{"formula": "UO3 (α, orthorhombic)", "source": "experimental", "unit cell": "a = 6.84 Å, b = 43.45 Å, c = 4.12 Å"}
{"formula": "Nb3I8 (β, pseudo-hexagonal cell of rhombohedral crystal)", "source": "experimental", "unit cell": "a = 7.6 Å"}
{"formula": "K0.5Bi0.5TiO3 (tetragonal perovskite)", "source": "experimental", "unit cell": "a = 3.913 Å, c = 3.993 Å"}
{"formula": "LuRu3B2 (P6/mmm, hexagonal CeCo3B2 type)", "source": "experimental", "unit cell": "c = 3.004 Å"}